composition	Debye temperature (lab-measured) [K]
Mg	326
Hg (solid, from heat capacity near T = half theta, calorimetric)	100
LiBr (Fm-3m, rock salt, Hill average of room-temperature elastic constants, elastic, 295 K)	250.6
Ni	453
EuS (calorimetric, 21 to 31 K)	208
Dy (P63/mmc, hcp)	172
ZnTe (cubic, Mössbauer Debye temperature, from absorber thickness dependence, diffraction)	175
Pd (for T near half the Debye temperature, calorimetric)	275
FeSi2 (calorimetric)	613
Ta (limit at 0 K, elastic)	263.8
LiH (7Li isotope, average over 0-300 K, calorimetric, 0 to 300 K)	953
C (Fd-3m, diamond, calorimetric)	2219
Pb (calorimetric)	90.3
Ba8Cu5Si41 (Pm-3n, clathrate type-I, diffraction)	420
C (graphite, pyrolytic graphite, approximate high-temperature limit, calorimetric)	1975
Pd (from measurements near half the Debye temperature)	275
Si (elastic, 0 K)	649
PbSe (from measured sound speeds, elastic, 300 K)	190
SN (P21/c, (SN)x polymer, approximate, from T^3 term at 1.5-10 K, calorimetric)	170
Na (approximate, Bloch-Grüneisen characteristic temperature, resistivity)	200
Tl (Debye-function fit to heat capacity data, calorimetric)	96
Mg2SiO4 (Pnma, forsterite, elastic)	767
Ru (hexagonal)	415
H (solid)	105
RbBr (from specific heat at T near half the Debye temperature, calorimetric)	130
Cu (from elastic data at absolute zero, elastic, 0 K)	344
V3Si (film, from parallel-resistor fit to resistivity curve, resistivity)	299
Ta (low-temperature limit)	258
Bi (low-temperature limit, calorimetric)	120
Li (value at absolute zero)	352
Nb0.29Re0.71 (I-43m, α-Mn type, 0 K)	322
In (fit at T near theta/2, calorimetric)	140